Values from experiment

formula, source, effective paramagnetic moment [μB]
"La13Cu9V4O38.5 (P63/m, fit above 280 K, for Cu)", experimental, 1.76
"NaO2 (per O2- superoxide ion, for O)", experimental, 2.07
"Cs2VCl6 (Curie-Weiss fit to susceptibility, for V)", experimental, 1.83
SmBa2Cu3O7 (for Sm), experimental, 1.2
"CoCl2 (fit below 400 K, for Co)", experimental, 5.33
"Ti0.499Zr0.499Mn0.002 (from Curie constant, fit over 10-100 K with constant term, for Mn)", experimental, 1.1
"Pr2(SO4)3(H2O)8 (polycrystal, Curie-Weiss fit above about 150 K, for Pr)", experimental, 3.62
Co(N2H4)2SO3(H2O) (for Co), experimental, 4.31
"K3CrO8 (approximate value, for Cr, 298 K)", experimental, 1.8
"GdRh4B4 (Curie-Weiss fit just above the ordering temperature, for Gd)", experimental, 7.94
"Nd2NiB10 (Pbam, for Nd)", experimental, 3.03
"GdAlO3 (powder, Curie-Weiss fit below 370 K, for Gd)", experimental, 7.78
"UPt3 (from high-temperature susceptibility, for U)", experimental, 3
"KIrF6 (for Ir, 298 K)", experimental, 1.18
"Co2AlO4 (spinel, for Co)", experimental, 4.14
"Gd2Al (Curie-Weiss fit above 295 K, 40 kOe, for Gd)", experimental, 8.3